Measured properties

Experiment gives LiH3(SeO3)2 (monoclinic, optical absorption edge, 298 to 313 K) a temperature slope of the gap of -2 meV/K.
Experiment gives Si (Fd-3m, diamond, 300 K) a temperature slope of the gap of -0.273 meV/K.
Experiments find that Cd3As2 (I41cd, α, tetragonal) has a temperature slope of the gap of -0.33 meV/K.
Experiments find that Ga0.2In0.8As (polycrystal, direct gap, n-type) has a temperature slope of the gap of -0.505 meV/K.
Experiments find that CdGeAs2 (I-42d, chalcopyrite, linear fit, temperature-dependent Hall) has a temperature slope of the gap of -0.35 meV/K.
Experiment gives InP (direct gap E0, linear coefficient, photoreflectance) a temperature slope of the gap of -0.4 meV/K.
Experiments find that CdSe (direct gap) has a temperature slope of the gap of -0.36 meV/K.
Experiments find that NaH3(SeO3)2 (β, ferroelectric phase, just below -79 C, optical absorption edge) has a temperature slope of the gap of -0.42 meV/K.
Experiment gives InSb (optical gap) a temperature slope of the gap of -0.2 meV/K.
Experiment gives PbTe (direct gap, 80 to 350 K) a temperature slope of the gap of 0.41 meV/K.
Experiments find that ZrS2 (P-3m1, C6 (CdI2 type), optical gap, 298 K) has a temperature slope of the gap of -0.42 meV/K.
Experiments find that Zn3As2 (tetragonal) has a temperature slope of the gap of -0.455 meV/K.
Experiments find that Ge (absorption edge shift, 77 to 300 K) has a temperature slope of the gap of -0.45 meV/K.
Experiments find that CuInSe2 (I-42d, chalcopyrite, absorption, 100 to 300 K) has a temperature slope of the gap of -0.12 meV/K.
Experiments find that ZnSe (polycrystal, approximate, CVD-grown bulk) has a temperature slope of the gap of -0.65 meV/K.
Experiment gives ZnO a temperature slope of the gap of -0.3 meV/K.
Experiment gives GaSb (F-43m, zinc blende, 300 K) a temperature slope of the gap of -0.35 meV/K.
Experiments find that Ag8GeS6 (P4232, γ, absorption edge) has a temperature slope of the gap of -0.5 meV/K.
Experiment gives GaAs (amorphous, film, optical gap, sputtered, fully annealed) a temperature slope of the gap of -0.38 meV/K.
Experiments find that AlP has a temperature slope of the gap of -0.35 meV/K.
Experiments find that GaAs (undoped, 300 K) has a temperature slope of the gap of -0.5 meV/K.
Experiments find that CdInSe2 (tetragonal (β), conductivity and Hall effect) has a temperature slope of the gap of -0.103 meV/K.
Experiments find that V2O5 (Pmmn, orthorhombic, optical edge, E perpendicular to c, in the basal plane) has a temperature slope of the gap of -0.73 meV/K.
Experiment gives As2Se3 (80 to 274 K) a temperature slope of the gap of -0.79 meV/K.
Experiments find that Cd4Sb3 (β, monoclinic) has a temperature slope of the gap of -0.54 meV/K.
Experiment gives CdSiP2 (I-42d, chalcopyrite, direct gap, not the pseudodirect gap, refractive index) a temperature slope of the gap of -0.35 meV/K.
Experiment gives SiC (hexagonal, indirect gap, above 300 K, optical absorption) a temperature slope of the gap of -0.33 meV/K.
Experiments find that Mg2Sn has a temperature slope of the gap of -0.35 meV/K.
Experiment gives PbSe (Fm-3m, NaCl type, 300 K) a temperature slope of the gap of 0.5 meV/K.
Experiments find that AlAs (indirect) has a temperature slope of the gap of -0.36 meV/K.
Experiments find that Ag2In2SiSe6 (100 to 300 K) has a temperature slope of the gap of -0.4 meV/K.
Experiment gives CdSb (Pbca, orthorhombic) a temperature slope of the gap of -0.54 meV/K.